Measured properties

Q: What elastic constant C11 has been measured for AgCl (Fm-3m, NaCl type, 300 K)?
A: 59.85 GPa.

Task: give the experimental result for V3Ge (Pm-3n, A15, 298 K).
Answer: elastic constant C11 291.4 GPa

Task: give the experimental result for Ti0.47V0.53 (Im-3m, β (bcc)).
Answer: elastic constant C11 167.6 GPa

Q: What elastic constant C11 has been measured for Ti0.29V0.71 (Im-3m, bcc, 300 K)?
A: 200.8 GPa.